{"formula": "Ta5Si3 (β, T1 tetragonal)", "source": "experimental", "unit cell": "a = 9.88 Å, c = 5.06 Å"}
{"formula": "Sr2TiO4 (powder, tetragonal layered perovskite, from SrCO3 + TiO(OH)2, annealed 1100 C)", "source": "experimental", "unit cell": "a = 3.876 Å, c = 12.561 Å"}
{"formula": "Sm2AlO3N (I4/mmm)", "source": "experimental", "unit cell": "a = 3.69 Å, c = 12.371 Å"}
{"formula": "Ca(PO3)2 (β)", "source": "experimental", "unit cell": "a = 6.996 Å, b = 7.714 Å, c = 16.96 Å"}
{"formula": "Ag8SiS6 (cubic)", "source": "experimental", "unit cell": "a = 10.63 Å"}
{"formula": "Gd4I5Si", "source": "experimental", "unit cell": "a = 18.918 Å, b = 4.197 Å, c = 8.71 Å"}
{"formula": "LaNi5 (P6/mmm, powder, CaCu5 type, refined composition La0.98Ni5.03)", "source": "experimental", "unit cell": "a = 5.016 Å, c = 3.983 Å"}
{"formula": "Na(BH4)0.21Cl0.79 (Fm-3m, powder, NaCl-type)", "source": "experimental", "unit cell": "a = 5.731 Å"}
{"formula": "HfO2 (monoclinic)", "source": "experimental", "unit cell": "a = 5.117 Å, b = 5.175 Å, c = 5.292 Å"}
{"formula": "Mo3Sn (Pm-3n, A15)", "source": "experimental", "unit cell": "a = 5.09 Å"}
{"formula": "Ag2HgI4 (F-43m, α, zincblende type (B3))", "source": "experimental", "unit cell": "a = 6.396 Å"}
{"formula": "PbS (FCC)", "source": "experimental", "unit cell": "a = 5.9 Å"}
{"formula": "NiTi (B19')", "source": "experimental", "unit cell": "c = 4.665 Å"}
{"formula": "YbBr2 (orthorhombic)", "source": "experimental", "unit cell": "a = 6.632 Å, b = 6.932 Å, c = 4.372 Å"}
{"formula": "(NH4)4UF8", "source": "experimental", "unit cell": "a = 13.126 Å, b = 6.692 Å, c = 13.717 Å"}
{"formula": "Pt3Fe (Pm-3m, isoferroplatinum)", "source": "experimental", "unit cell": "a = 3.866 Å"}